Experimental results

Experiments find that GaP (indirect (X valley), Varshni Eg at 0 K, 0 K) has a band gap of 2.35 eV.

Experiments find that Sr2Nb2O7 (indirect, with tail to 3.4 eV, photoelectrolysis quantum efficiency) has a band gap of 3.9 eV.

Experiments find that CuInSe2 (I-42d, chalcopyrite) has a band gap of 1.07 eV.

Experiments find that Al0.37Ga0.63As (near direct-indirect crossover) has a band gap of 1.9 eV.

Experiments find that Cu2ZnSnSe4 (kesterite) has a band gap of 0.94 eV.

Experiment gives Se (grey, 300 K) a band gap of 1.8 eV.

Experiments find that SnS (orthorhombic, direct, 300 K) has a band gap of 1.09 eV.

Experiment gives GaP (indirect, X valley) a band gap of 2.35 eV.

Experiment gives Hg0.67Cd0.33Te (300 K) a band gap of 0.34 eV.

Experiments find that CdGeP2 (I-42d, chalcopyrite) has a band gap of 1.72 eV.

Experiment gives AlSb (indirect, 0 K) a band gap of 1.68 eV.

Experiment gives WSe2 (2H, indirect, bulk) a band gap of 1.2 eV.

Experiment gives WS2 (tungstenite) a band gap of 1.35 eV.

Experiment gives Bi0.79Sb0.21 (thermal gap, low temperature, resistance vs temperature) a band gap of 0.01 eV.

Experiment gives InSb (zincblende, direct, 0 K) a band gap of 0.23 eV.

Experiments find that HgO has a band gap of 2.2 eV.

Experiments find that Li3PO4 (γ) has a band gap of 8.0 eV.

Experiments find that NaCl has a band gap of 9.1 eV.

Experiments find that CdSe (P63mc, wurtzite, direct, 4 K) has a band gap of 1.84 eV.

Experiments find that MnTe (F-43m, film, zincblende) has a band gap of 3.2 eV.

Experiments find that CuIn0.76Ga0.24Se2 (film, solar cell absorber, nominal Ga/(In+Ga), Cu-poor) has a band gap of 1.2 eV.

Experiment gives Ga2O3 a band gap of 4.5 eV.

Experiments find that Al0.477In0.523As (4 K) has a band gap of 1.51 eV.

Experiments find that InAs (direct, approximate value) has a band gap of 0.36 eV.

Experiments find that Cu3B2O6 has a band gap of 2.81 eV.

Experiment gives AlN (P63mc, wurtzite, 300 K) a band gap of 6.0 eV.

Experiments find that B (R-3m, β-rhombohedral, indirect, 298 K) has a band gap of 1.5 eV.

Experiment gives SiC (F-43m, 3C, indirect, excitonic gap, approximate, 298 K) a band gap of 2.36 eV.

Experiment gives CrSi2 (film, hexagonal, thermal gap, epitaxial layer on Si(111), Hall carrier concentration) a band gap of 0.42 eV.

Experiments find that PbTe (Fm-3m, rock salt, 300 K) has a band gap of 0.32 eV.

Experiment gives ZnSiP2 (I-42d, chalcopyrite, approximate value, 298 K) a band gap of 2.05 eV.

Experiments find that BiSCl has a band gap of 1.89 eV.